Table 8. Forbidden gap of some solids
Material	E_g (eV)
GaLa3	0
LaOCuS	3.1